Values from experiment

composition	activation energy of diffusion (experimental) [kJ/mol]
TiH0.9 (γ, for H, 297 to 339 K)	28.9
PuO2 (nominally dry, for O)	176
W (Im-3m, bcc, for W)	600
FeO (for Fe, 973 to 1273 K)	124.3
Sn (tetragonal, for Au, along a)	74.1
MgO (polycrystal, Si-doped (about 2000 ppm), sintered at 1550 C, volume diffusion, for O, 1653 to 1813 K)	263.6
Ni (for Al)	270
MgO (for Ca, 1173 to 1973 K)	205.2
TiC0.925 (for W, 2403 to 2573 K)	482
Fe0.395Ni0.605 (polycrystal, for W)	324.3
CaTiO3 (perovskite, nominally dry, for O)	313
Pd (for H, 230 to 1100 K)	22.2
Li (for Ag, 340 to 430 K)	52.8
Ti (β, second term (Q2) of two-exponential fit, for U, 1173 to 1773 K)	89.2
Nb2O5 (for O)	209.34
Nb (for P, 1573 to 2073 K)	215.6